- La0.8Sr0.2CoO3 (ceramic, rhombohedral perovskite (hexagonal axes), oxygen content nominal, 3-delta): unit cell (measured) a = 5.452 Å, c = 13.14 Å
- V2C (hexagonal, carbon-rich limit, 33.3 at.% C, 1450 C equilibration): unit cell (measured) a = 2.904 Å, c = 4.576 Å
- MoO3(H2O)2 (293 K): unit cell (measured) a = 10.476 Å, b = 13.822 Å, c = 10.606 Å
- YbNi4B (P6/mmm, 298 K): unit cell (measured) c = 6.928 Å
- ScNiB4 (298 K): unit cell (measured) a = 5.787 Å
- Y1.0Lu0.7Sm0.5Ca0.8Ge0.8Fe4.2O12 (Ia-3d, film, garnet): unit cell (measured) a = 12.383 Å
- KH2PO4 (orthorhombic, 77 K): unit cell (measured) a = 10.458 Å, b = 10.54 Å, c = 6.918 Å
- NbN (hexagonal): unit cell (measured) a = 2.958 Å, c = 11.272 Å
- Pb3(SeO3)2I2 (monoclinic): unit cell (measured) a = 13.493 Å, b = 5.736 Å, c = 14.188 Å
- Pd0.952Ti0.048 (Fm-3m, fcc): unit cell (measured) a = 3.887 Å
- NbN (powder, cubic): unit cell (measured) a = 4.385 Å
- Na6(Sb12O18)(SbS3)2 (cetineite, formula omits disordered guest ions and water in channels): unit cell (measured) a = 14.152 Å, c = 5.576 Å
- SiO2 (P41212, α-cristobalite): unit cell (measured) a = 4.957 Å, c = 6.89 Å
- K0.30MoO3 (blue bronze): unit cell (measured) a = 16.23 Å, b = 7.55 Å, c = 9.861 Å
- AcH2 (Fm-3m, CaF2 type, hydrogen content uncertain, AcH2+x): unit cell (measured) a = 5.67 Å
- MnO (Fm-3m, NaCl structure, chemical cell, below magnetic ordering, 80 K): unit cell (measured) a = 4.43 Å
- Ni (γ, cF4): unit cell (measured) a = 3.52 Å
- EuTl (Pm-3m, CsCl type, 298 K): unit cell (measured) a = 3.975 Å
- Zn4O(BO2)6 (I-43m): unit cell (measured) a = 7.466 Å
- LaCo4Sb10.3Sn1.7 (Im-3, filled skutterudite): unit cell (measured) a = 9.084 Å
- KHoP4O12 (β): unit cell (measured) a = 7.83 Å, b = 12.27 Å, c = 10.63 Å
- LiAlSi2O6(H2O) (bikitaite, monoclinic): unit cell (measured) a = 8.611 Å, b = 4.96 Å, c = 7.61 Å
- Sc2Fe3Si5 (P4/mnc, Sc2Fe3Si5 type): unit cell (measured) c = 5.313 Å
- SmH3 (P63/mmc, LaF3 type (tysonite)): unit cell (measured) a = 3.782 Å, c = 6.779 Å